Zn (P63/mmc, hcp) | experimental | melting point 419.7 °C
MnCl2 (trigonal) | experimental | melting point 650 °C
K3CrO4F | experimental | melting point 762 °C
Th3Ge2 (congruent, approximate) | experimental | melting point 1800 °C
La3S4 (I-43d, Th3P4 type) | experimental | melting point 2100 °C
AgGaTe2 | experimental | melting point 717 °C
GaBiCl6 | experimental | melting point 159 °C
FeAl2O4 (spinel, incongruent) | experimental | melting point 1750 °C
MgCl2(H2O)6 | experimental | melting point 116 °C
Al4C3 | experimental | melting point 2230 °C
MgZn2 | experimental | melting point 595 °C
Rb3BiCl6 (α) | experimental | melting point 610 °C
TaNi3 | experimental | melting point 1540 °C
Ni (cubic) | experimental | melting point 1452 °C
NbB2 (congruent) | experimental | melting point 3000 °C
NbN (at 0.1 MPa) | experimental | melting point 2573 °C
MgHg (congruent, approximate) | experimental | melting point 630 °C
Tl30SnSe17 (congruent) | experimental | melting point 389.5 °C
KCl (NaCl type) | experimental | melting point 776 °C
NH3OHCl (monoclinic) | experimental | melting point 150.5 °C
KIO3 (P21/m, monoclinic, melts with decomposition) | experimental | melting point 560 °C
Tb | experimental | melting point 1360 °C
Sr3B2O6 (congruent) | experimental | melting point 1285 °C
Si2H6 | experimental | melting point -129.3 °C
Zn | experimental | melting point 416 °C
NaNO2 | experimental | melting point 281 °C
Ga2O3 (C2/m, β) | experimental | melting point 1793 °C
Ag (in oxidising atmosphere) | experimental | melting point 955 °C
Ag2SO4 | experimental | melting point 660 °C
CsBO2 | experimental | melting point 732 °C
SiO2 (congruent) | experimental | melting point 1726 °C
PbTiO3 (congruent) | experimental | melting point 1295 °C